Measured properties

Researchers measured MnAl (P4/mmm, L1_0) and found that its saturation magnetisation is 0.704 T.
Researchers measured BaFe12O19 (hexagonal) and found that its saturation magnetisation is 0.47 T.
Researchers measured Gd0.73Mg0.27 (amorphous, 4.2 K) and found that its saturation magnetisation is 1.58 T.
Researchers measured CrO2 (P42/mnm, rutile) and found that its saturation magnetisation is 0.616 T.
Researchers measured Fe4N (γ′) and found that its saturation magnetisation is 1.81 T.
When Fe (bcc, 4.2 K) is measured, the saturation magnetisation is 2.199 T.
When Ni (Fm-3m, fcc) is measured, the saturation magnetisation is 0.603 T.
When Mn3Ge (I4/mmm, film, D0_22, sputtered film on SrTiO3 (001), 300 K) is measured, the saturation magnetisation is 0.0917 T.
Researchers measured MgFe2O4 (spinel, 0 K) and found that its saturation magnetisation is 0.18 T.
Researchers measured Fe0.923Si0.077 and found that its saturation magnetisation is 1.97 T.
Researchers measured Fe (Im-3m, bcc, 0 K) and found that its saturation magnetisation is 2.187 T.
When Ni (300 K) is measured, the saturation magnetisation is 0.609 T.